Values from experiment

Bi2SeO5 (polycrystal, 298.15 K) was studied experimentally, and its standard entropy equals 240 J/(mol K).
As measured, BaBr2(H2O)2 (monoclinic) is found to have a standard entropy of 230 J/(mol K).
MoO2 (298 K) was studied experimentally, and its standard entropy equals 50 J/(mol K).
As measured, Dy2(WO4)3 (298 K) is found to have a standard entropy of 389 J/(mol K).
FeS (α, 298 K) was studied experimentally, and its standard entropy equals 60.3 J/(mol K).
As measured, AgF (298 K) is found to have a standard entropy of 84 J/(mol K).
As measured, Ba(OH)2(H2O)8 (298 K) is found to have a standard entropy of 427 J/(mol K).
As measured, UB2 (hexagonal) is found to have a standard entropy of 55.12 J/(mol K).
As measured, As (grey, 298 K) is found to have a standard entropy of 35.14 J/(mol K).
NH4NO3 (solid, 298 K) was studied experimentally, and its standard entropy equals 150.81 J/(mol K).
As measured, Co(NH3)5Cl3 (orthorhombic) is found to have a standard entropy of 366 J/(mol K).
As measured, Np (orthorhombic, 298 K) is found to have a standard entropy of 50 J/(mol K).
As measured, H3BO3 (crystalline, 298 K) is found to have a standard entropy of 88.83 J/(mol K).
MnBr2 (298 K) was studied experimentally, and its standard entropy equals 138 J/(mol K).
As measured, K2Cr2O7 (298 K) is found to have a standard entropy of 289 J/(mol K).
Hg2I2 was studied experimentally, and its standard entropy equals 242.67 J/(mol K).